Eg(Kr) = 11.61 eV.

The energy gap in K2FeGe3Se8 amounts to 1.95 eV.

KP15 is a semiconductor whose energy gap is about 1.8 eV.

The accepted value for the energy gap of KPb2Br5 is 4.12 eV.